AgIn₂ is a metal, with no bandgap.

What is the bandgap of Ag₄Ge? It has none, as it is a metal.

Ag₂CdGeS₄ is characterized by a bandgap of 2.32 eV.

AgTlS₂ is a semiconductor with a bandgap of 1.1 eV.